{"formula": "InP (298 K)", "source": "measured", "zone-centre LO phonon [cm⁻¹]": 344}
{"formula": "ZnS (film, approximate, sputtered, O content below 1%, 298 K)", "source": "measured", "zone-centre LO phonon [cm⁻¹]": 347}
{"formula": "BaF2", "source": "measured", "zone-centre LO phonon [cm⁻¹]": 326}
{"formula": "CdSe (hexagonal)", "source": "measured", "zone-centre LO phonon [cm⁻¹]": 218}
{"formula": "GaAs (approximate peak position, 298 K)", "source": "measured", "zone-centre LO phonon [cm⁻¹]": 292}
{"formula": "KBr (200 K)", "source": "measured", "zone-centre LO phonon [cm⁻¹]": 163}
{"formula": "ZnO (hexagonal, A1, along c)", "source": "measured", "zone-centre LO phonon [cm⁻¹]": 570}
{"formula": "InAs (F-43m, zincblende, 4.2 K)", "source": "measured", "zone-centre LO phonon [cm⁻¹]": 243}
{"formula": "BP (cubic)", "source": "measured", "zone-centre LO phonon [cm⁻¹]": 827}
{"formula": "CdSe (A1 or E1 not distinguished)", "source": "measured", "zone-centre LO phonon [cm⁻¹]": 207}
{"formula": "Cd0.95Zn0.05Te (main mode of mixed crystal, 80 K)", "source": "measured", "zone-centre LO phonon [cm⁻¹]": 172}
{"formula": "CdS (P63mc, wurtzite, E1, in the basal plane)", "source": "measured", "zone-centre LO phonon [cm⁻¹]": 304}
{"formula": "InAs", "source": "measured", "zone-centre LO phonon [cm⁻¹]": 239}
{"formula": "InN (P63mc, wurtzite, A1)", "source": "measured", "zone-centre LO phonon [cm⁻¹]": 581}
{"formula": "KF (Fm-3m, NaCl type)", "source": "measured", "zone-centre LO phonon [cm⁻¹]": 326}
{"formula": "ZnO (2 K)", "source": "measured", "zone-centre LO phonon [cm⁻¹]": 581}
{"formula": "ZnSe (ZnS structure)", "source": "measured", "zone-centre LO phonon [cm⁻¹]": 246}
{"formula": "In0.53Ga0.47As (F-43m, zincblende, GaAs-type mode, 298 K)", "source": "measured", "zone-centre LO phonon [cm⁻¹]": 272}
{"formula": "NiO (298 K)", "source": "measured", "zone-centre LO phonon [cm⁻¹]": 577}
{"formula": "CdS (P63mc, wurtzite)", "source": "measured", "zone-centre LO phonon [cm⁻¹]": 306}
{"formula": "GaN (α, E1, in the basal plane)", "source": "measured", "zone-centre LO phonon [cm⁻¹]": 744}
{"formula": "InSb (p-type, 298 K)", "source": "measured", "zone-centre LO phonon [cm⁻¹]": 191}
{"formula": "BaF2", "source": "measured", "zone-centre LO phonon [cm⁻¹]": 338}
{"formula": "GaAs (298 K)", "source": "measured", "zone-centre LO phonon [cm⁻¹]": 292}
{"formula": "RbCl (at 5 K or lower, 5 K)", "source": "measured", "zone-centre LO phonon [cm⁻¹]": 182}
{"formula": "Si (Fd-3m, diamond)", "source": "measured", "zone-centre LO phonon [cm⁻¹]": 520}
{"formula": "NaI (Fm-3m, NaCl structure, 100 K)", "source": "measured", "zone-centre LO phonon [cm⁻¹]": 170}
{"formula": "AlN (P63mc, film, wurtzite, A1, thin buffer layer on sapphire)", "source": "measured", "zone-centre LO phonon [cm⁻¹]": 880}
{"formula": "NaI (at 77 or 295 K)", "source": "measured", "zone-centre LO phonon [cm⁻¹]": 170}
{"formula": "ZnS0.072Se0.928 (lower of two LO modes)", "source": "measured", "zone-centre LO phonon [cm⁻¹]": 250}
{"formula": "GaN (film, E1, in the basal plane)", "source": "measured", "zone-centre LO phonon [cm⁻¹]": 742}
{"formula": "LiF (Fm-3m, NaCl structure, 298 K)", "source": "measured", "zone-centre LO phonon [cm⁻¹]": 660}